In the laboratory, KPb2Cl5 (P21/c, monoclinic) shows a density of 4.629 g/cm³. In the laboratory, Ca3Al2(SiO4)3 (Ia-3d, garnet, given as specific gravity) shows a density of 3.57 g/cm³. In the laboratory, Ni0.78Fe0.25Si1.9475 (ξ) shows a density of 4.91 g/cm³. In the laboratory, CaSiO3 (P21/c, α, monoclinic S3_3 type) shows a density of 2.916 g/cm³. In the laboratory, Be3P2 (I41/acd, tetragonal) shows a density of 2.23 g/cm³. According to lab measurements, BaFe12O19 (ceramic, M-type hexaferrite, X-ray density) has a density of 5.29 g/cm³. In the laboratory, Mg3V2O8 (orthorhombic, calculated from X-ray cell) shows a density of 3.473 g/cm³. In the laboratory, Si3N4 (ceramic, sintered, typical value) shows a density of 3.19 g/cm³. According to lab measurements, CuHgSeBr (orthorhombic, X-ray density from lattice parameters) has a density of 6.9 g/cm³. In the laboratory, Rh (given as specific gravity) shows a density of 12.41 g/cm³. According to lab measurements, Na2O2 (293 K) has a density of 2.55 g/cm³. According to lab measurements, BaAl3H(AsO4)2(OH)6 (weilerite) has a density of 3.92 g/cm³. According to lab measurements, Fe4Mn77Si19 (C2, K-phase) has a density of 6.46 g/cm³. According to lab measurements, Ba3SnBi6Se13 (monoclinic) has a density of 6.833 g/cm³. According to lab measurements, Co(NH3)6ZnCl4Cl (Pnma, directly measured density) has a density of 2.02 g/cm³. According to lab measurements, Al (925 K) has a density of 2.554 g/cm³.